[measured] CdS (at 632 nm): refractive index = 2.5
[measured] KHSO4 (at 589 nm, greatest principal value): refractive index = 1.5
[measured] Na2HAsO4(H2O)7 (at 535 nm, greatest principal value): refractive index = 1.5
[measured] GaAs (F-43m, at 5300 nm, zincblende): refractive index = 3.3
[measured] Na2Si2O5 (amorphous, at 546.1 nm): refractive index = 1.5
[measured] Y3Fe4.3Sc0.7O12 (at 1150 nm, LPE film): refractive index = 2.1
[measured] Ce2(SO4)3(H2O)9 (P63/m, at 589.3 nm, along c): refractive index = 1.6
[measured] BaB2O4 (at 589 nm, along c): refractive index = 1.6
[measured] CN0.4 (amorphous, film, at 275.5 nm, ion-beam deposited at 200 eV, 298 K): refractive index = 2
[measured] In (at 600 nm, 298 K): refractive index = 1.3
[measured] KH2AsO4 (I-42d, least principal value): refractive index = 1.5
[measured] NaAl(SiO3)2(H2O) (at 589 nm, analcime): refractive index = 1.5